Reported measurements

composition, source, Néel temperature [K]
"Sr2.5Ca11.5Cu24O41 (low field, 50 G)", measured, 2.3
Bi2Sr2YCu2O8 (approximate; oxygen excess y unspecified; order presumed antiferromagnetic), measured, 400
"LuFeO3 (perovskite, Fe sublattice ordering, slightly canted)", measured, 622
Tm (transition from paramagnetic to c-axis sinusoidally modulated state), measured, 58
EuFe0.7Co0.3O3, measured, 439
Dy, measured, 178
Mn3Si (Heusler type), measured, 21
"FeF3 (rhombohedral, weak ferromagnetism below TN)", measured, 363
"Fe0.87Co0.13S (P63/mmc, polycrystal, NiAs type)", measured, 680
Sr2NiWO6, measured, 54
"GdBa2Cu3O7 (ordering of Gd ions, approximate)", measured, 2.3
"ZnCr2O4 (Fd-3m, spinel, first-order magneto-elastic transition)", measured, 12.5
"HoMn0.7Cr0.3O3 (Pnma, orthorhombic GdFeO3 type, upper of two Néel temperatures (Mn/Cr and Ho moments order separately))", measured, 102
La2CuO4 (orthorhombic), measured, 325
"NaFeAs (approximate, spin-density-wave order)", measured, 40
PrMnO3 (lower transition N2), measured, 1.5
"V2O3 (approximate, first-order metal to antiferromagnetic insulator transition, on cooling)", measured, 160
Sm (ordering on cubic sites), measured, 13.8
"HoMn2 (Fd-3m, C15)", measured, 20
LaFe0.5V0.5O3 (G-type), measured, 299
CsMnI3 (upper of two transitions), measured, 11.41
Tb2O2SO4 (powder), measured, 3.95
"LaMnO3 (A-type order, approximate value)", measured, 140
"BaCdVO(PO4)2 (polycrystal, approximate)", measured, 1.05